Values from experiment

Mn3ZnN (second of two Mn sublattices, for Mn, 4.2 K) was studied experimentally, and its ordered moment equals 1.03 μB.

Cr0.3Pt0.7 (Pm-3m, Cu3Au type, aligned opposite to Cr moment, for Pt, 298 K) was studied experimentally, and its ordered moment equals 0.47 μB.

La2CuO4 (sample with Neel temperature 185 K, for Cu) was studied experimentally, and its ordered moment equals 0.3 μB.

As measured, YMn2Si2 (for Mn) is found to have an ordered moment of 2.4 μB.

As measured, DyRh2Si2 (for Dy) is found to have an ordered moment of 9.9 μB.

As measured, PrCrO3 (Pnma, for Cr, 4.2 K) is found to have an ordered moment of 2.46 μB.

TbVO3 (distorted perovskite, for V, 4.2 K) was studied experimentally, and its ordered moment equals 1.14 μB.

URu2Si2 (for U, 3 K) was studied experimentally, and its ordered moment equals 0.03 μB.

DyMo6S8 (Chevrel, z-component, low-temperature saturated, for Dy) was studied experimentally, and its ordered moment equals 8.8 μB.

Mn4N0.75C0.25 (corner site, for Mn, 298 K) was studied experimentally, and its ordered moment equals 3.53 μB.

As measured, MnTe (hexagonal, for Mn) is found to have an ordered moment of 5 μB.

As measured, Ca3Co2O6 (CoII site, long-period incommensurate structure, moments along c, for Co) is found to have an ordered moment of 5.3 μB.

FeCl2 (R-3m, CdCl2 type, for Fe) was studied experimentally, and its ordered moment equals 4.5 μB.

Ca2CuO3 (very low temperature, for Cu) was studied experimentally, and its ordered moment equals 0.09 μB.

As measured, YCo3FeB (6i site, for Fe, 300 K) is found to have an ordered moment of 1.1 μB.

As measured, MnPt (atomically ordered, for Mn) is found to have an ordered moment of 4.3 μB.

CePt3Si (P4mm, for Ce) was studied experimentally, and its ordered moment equals 0.16 μB.

As measured, Nd2Fe14BH4 (P42/mnm, 8j2 site, for Fe, 300 K) is found to have an ordered moment of 3 μB.

ZnV2O4 (for V, 4.2 K) was studied experimentally, and its ordered moment equals 0.8 μB.

As measured, MnPt3 (Pm-3m, Cu3Au type, atomically ordered, for Pt, 77 K) is found to have an ordered moment of 0.17 μB.

CoSO4 (Pnma, β, for Co, 4.2 K) was studied experimentally, and its ordered moment equals 3.84 μB.

As measured, UGeTe (I4/mmm, UGeTe type, for U) is found to have an ordered moment of 1.5 μB.

As measured, Mn (I-43m, α, site I, low temperature, for Mn) is found to have an ordered moment of 1.9 μB.

TbAs (NaCl type, low temperature, for Tb) was studied experimentally, and its ordered moment equals 7.7 μB.